Reported measurements

Task: give the experimental result for Si (donor, +/0 transition, bond-centred interstitial, corrected for Poole-Frenkel effect, for H).
Answer: defect level below the conduction band 0.16 eV